{"formula": "GaAs (calorimetric, 300 K)", "source": "measured", "Debye temperature [K]": 363}
{"formula": "Ti (P63/mmc, α (hcp))", "source": "measured", "Debye temperature [K]": 365}
{"formula": "AgCl (chlorargyrite)", "source": "measured", "Debye temperature [K]": 180}
{"formula": "La (from specific heat at T near half the Debye temperature, calorimetric)", "source": "measured", "Debye temperature [K]": 130}
{"formula": "Mg (Debye fit near T = 0.3 theta, calorimetric)", "source": "measured", "Debye temperature [K]": 330}
{"formula": "Nb0.1V0.9 (calorimetric)", "source": "measured", "Debye temperature [K]": 361}
{"formula": "K (value at 0 K, from heat capacity, calorimetric, 0 K)", "source": "measured", "Debye temperature [K]": 90.6}
{"formula": "Al (average over temperature range, calorimetric)", "source": "measured", "Debye temperature [K]": 398}
{"formula": "Ni2SiO4 (Pnma, olivine, from Hill average of measured single-crystal elastic constants, elastic, 298 K)", "source": "measured", "Debye temperature [K]": 622.2}
{"formula": "NaCl (Fm-3m, NaCl structure, low-temperature limit, calorimetric, 0 K)", "source": "measured", "Debye temperature [K]": 321}
{"formula": "TiC (calorimetric)", "source": "measured", "Debye temperature [K]": 845}
{"formula": "Nb (from data near half the Debye temperature, calorimetric)", "source": "measured", "Debye temperature [K]": 265}
{"formula": "Mo0.7Re0.3 (β (bcc), calorimetric)", "source": "measured", "Debye temperature [K]": 395}
{"formula": "NaI (Fm-3m, NaCl type, approximate, temperature dependent)", "source": "measured", "Debye temperature [K]": 170}
{"formula": "Ag (from elastic constants at absolute zero, elastic, 0 K)", "source": "measured", "Debye temperature [K]": 235}
{"formula": "Er (from heat capacity at T near half the Debye temperature, calorimetric)", "source": "measured", "Debye temperature [K]": 165}
{"formula": "Hg (α (trigonal))", "source": "measured", "Debye temperature [K]": 88}
{"formula": "Ce (for T near half the Debye temperature, calorimetric)", "source": "measured", "Debye temperature [K]": 110}
{"formula": "La0.7Ba0.3MnO3 (approximate, one value quoted for both compositions, calorimetric)", "source": "measured", "Debye temperature [K]": 400}
{"formula": "KI", "source": "measured", "Debye temperature [K]": 121}
{"formula": "K (approximate value)", "source": "measured", "Debye temperature [K]": 100}
{"formula": "Ti", "source": "measured", "Debye temperature [K]": 429}
{"formula": "In (chosen to fit specific heat at 100-300 K, calorimetric, 100 to 300 K)", "source": "measured", "Debye temperature [K]": 100}
{"formula": "Ag (calorimetric)", "source": "measured", "Debye temperature [K]": 237}
{"formula": "Ti (P63/mmc, hcp, low-temperature limit, critically evaluated, calorimetric)", "source": "measured", "Debye temperature [K]": 425}
{"formula": "RbI (Fm-3m, rock salt, Hill average of measured single-crystal constants, elastic, 295 K)", "source": "measured", "Debye temperature [K]": 107.3}
{"formula": "Ir (Grüneisen-Bloch, from a third of the characteristic temperature up to it, resistivity)", "source": "measured", "Debye temperature [K]": 305}
{"formula": "Sn (Fd-3m, grey, fit where heat capacity is half the Dulong-Petit value, calorimetric)", "source": "measured", "Debye temperature [K]": 260}
{"formula": "RbCl (from low-temperature T^3 dependence, calorimetric)", "source": "measured", "Debye temperature [K]": 165}
{"formula": "K (Debye fit near T/theta = 0.3, calorimetric)", "source": "measured", "Debye temperature [K]": 100}
{"formula": "KCl (measured at about half the Debye temperature)", "source": "measured", "Debye temperature [K]": 235}
{"formula": "AgBr (Fm-3m, rock salt, Hill average of single-crystal constants, elastic, 298 K)", "source": "measured", "Debye temperature [K]": 136.7}